Measured properties

- Tl2O (5d5/2, C1s at 285.0 eV, for Tl): core-level binding energy (experimental) 12.7 eV
- Zn (3s, apparently relative to vacuum level, for Zn): core-level binding energy (experimental) 144.18 eV
- Cd (3p1/2, for Cd): core-level binding energy (experimental) 652.3 eV
- Ba (M4, for Ba): core-level binding energy (experimental) 796 eV
- Yb (4s, for Yb): core-level binding energy (experimental) 487 eV
- ZnO (Zn 3d, for Zn): core-level binding energy (experimental) 10 eV
- BaCO3 (film, 1s, for O): core-level binding energy (experimental) 532 eV
- CrF3 (α, Cr 2p3/2, C 1s reference at 284.8 eV, for Cr): core-level binding energy (experimental) 580.1 eV
- SiO2 (film, Si 2p (Si4+), thin interlayer between Si and HfO2, for Si): core-level binding energy (experimental) 103.3 eV
- AgI (3d5/2, for Ag): core-level binding energy (experimental) 368 eV
- Al (2p3/2, relative to Fermi level, for Al): core-level binding energy (experimental) 72.5 eV
- Bi2MoO6 (powder, orthorhombic, 3d5/2, for Mo): core-level binding energy (experimental) 232.6 eV